Laboratory data

[measured] AgAlO2 (orthorhombic β): band gap = 3.0 eV
[measured] Cu3AsSe4 (sphalerite, electrical measurements): band gap = 0.8 eV
[measured] HgI2 (298 K): band gap = 2.1 eV
[measured] K3Ta3B2O12 (powder, polymerisable complex gel synthesis): band gap = 4.0 eV
[measured] SnS (indirect, bulk): band gap = 1.1 eV
[measured] LiInS2: band gap = 3.6 eV
[measured] Al0.37Ga0.63As: band gap = 1.9 eV
[measured] InSb (0 K value from Varshni fit to temperature dependence, 0 K): band gap = 0.2 eV
[measured] Ag2In2SiS6 (monoclinic): band gap = 2.0 eV
[measured] SiC (P63mc, 4H, indirect, exciton band gap (exciton binding energy not added), optical absorption, 4.2 K): band gap = 3.3 eV
[measured] CuCrO2: band gap = 3.2 eV
[measured] ZnS (hexagonal): band gap = 3.8 eV
[measured] Cr2O3 (film, anodic passive film on the metal): band gap = 3.5 eV
[measured] Cs4CuSb2Cl12 (vacancy-ordered perovskite, direct): band gap = 1.0 eV
[measured] Si3N4 (amorphous, film, LPCVD at 900 C): band gap = 5.0 eV
[measured] CuAlS2 (chalcopyrite): band gap = 3.5 eV
[measured] AgI (α): band gap = 2.5 eV
[measured] Cu2BaSnSe2S2: band gap = 1.6 eV
[measured] TlS2: band gap = 1.4 eV
[measured] ZnSe (F-43m, zinc blende, direct, at liquid nitrogen or helium temperature, reflectivity): band gap = 2.8 eV
[measured] GaN (HVPE layer, includes any strain effects; free exciton A energy plus exciton binding energy, photoluminescence, 50 K): band gap = 3.5 eV
[measured] GaN (P63mc, wurtzite, direct, cryogenic temperature): band gap = 3.5 eV
[measured] Cs2Hg6S7: band gap = 1.6 eV
[measured] CuCl (low temperature, exciton energy plus binding energy, exciton spectroscopy): band gap = 3.4 eV